{"formula": "Pu (δ', in the phase's stability range above 451 C)", "source": "lab-measured", "density [g/cm³]": 16}
{"formula": "Sn4SI6 (monoclinic, X-ray density)", "source": "lab-measured", "density [g/cm³]": 5.366}